{"formula": "Fe2O3 (R-3c, hematite, natural sample, about 1 mol% Al for Fe, below Morin transition, for Fe, 110 K)", "source": "measured", "hyperfine field [T]": 54.7}
{"formula": "Fe(OH)3 (Pmmn, bernalite, natural sample, for Fe, 80.5 K)", "source": "measured", "hyperfine field [T]": 55.7}
{"formula": "Fe27Pd73 (disordered alloy, for Fe, 298 K)", "source": "measured", "hyperfine field [T]": 27.8}
{"formula": "YFe11Ti (I4/mmm, ThMn12 type, 8j site, for Fe, 80 K)", "source": "measured", "hyperfine field [T]": 27.3}
{"formula": "FeOOH (δ (ferroxyhite), first of two sublattices, for Fe, 4.2 K)", "source": "measured", "hyperfine field [T]": 53}
{"formula": "Fe (bcc, for Fe, 298 K)", "source": "measured", "hyperfine field [T]": 33}
{"formula": "FeO(OH) (feroxyhyte, one of two components, for Fe, 4.2 K)", "source": "measured", "hyperfine field [T]": 53}
{"formula": "NpIr2 (for Np, 4.2 K)", "source": "measured", "hyperfine field [T]": 108}
{"formula": "Fe (dilute 55Mn impurity in Fe host, negative sign, compared with 323 K muon data, for Mn)", "source": "measured", "hyperfine field [T]": 18.41}
{"formula": "Fe (bulk ferromagnetic Fe, for Fe, 298 K)", "source": "measured", "hyperfine field [T]": 33.3}
{"formula": "Tb3Fe27Cr2 (polycrystal, site group 2 (Fe5, Fe10), for Fe, 4.2 K)", "source": "measured", "hyperfine field [T]": 30.4}
{"formula": "Fe3Si (Fm-3m, D03, 4b site, 8 Fe nearest neighbours, bulk, approximate, for Fe)", "source": "measured", "hyperfine field [T]": 31}